## CdTe (298 K)
Measured results
elastic constant C12: 36.81 GPa

## Ag0.984Al0.016 (294 K)
Measured results
elastic constant C12: 98.3 GPa

## CsIn(SO4)2(H2O)12 (alum)
Measured results
elastic constant C12: 14.07 GPa

## InAs (195 K)
Measured results
elastic constant C12: 49.33 GPa

## Ni3Ge (Pm-3m, L12)
Measured results
elastic constant C12: 143 GPa

## Mo
Measured results
elastic constant C12: 179 GPa

## Si (adiabatic, 298 K)
Measured results
elastic constant C12: 63.924 GPa

## In (extrapolated to 0 K, normal state, 0 K)
Measured results
elastic constant C12: 38.7 GPa